Laboratory data

Yb3SiO5 (at 589 nm, least principal value) | measured | refractive index 1.805